CaSnO3 (Pnma, GdFeO3-type perovskite, mean over the BO6 octahedron, for Sn-O) was studied experimentally, and its bond length equals 2.1 Å.
As measured, ZnF2 (P42/mnm, rutile structure, the other two bonds of the octahedron, for Zn-F) is found to have a bond length of 2 Å.
As measured, Ba0.75Sr0.25HgO2 (P6322, for Hg-O) is found to have a bond length of 2 Å.
As measured, Fe (for Fe-Fe) is found to have a bond length of 2.5 Å.
As measured, Fe0.35ZrS2 (longer of two listed Fe-S distances, for Fe-S) is found to have a bond length of 2.3 Å.
As measured, BaCrO3 (P63/mmc, 14H, Cr(4)-O(2), for Cr-O) is found to have a bond length of 1.9 Å.
NiO (Fm-3m, NaCl type, for Ni-O) was studied experimentally, and its bond length equals 2.1 Å.
As measured, Ga2O3 (C2/m, β, average, octahedral Ga(2) site, for Ga-O) is found to have a bond length of 2 Å.